Values from experiment

According to lab measurements, ZnS (hexagonal, impurities below 5e17 cm-3, 150 K) has a thermal conductivity of 70 W/(m K).
In the laboratory, Bi (273 to 373 K) shows a thermal conductivity of 7.95 W/(m K).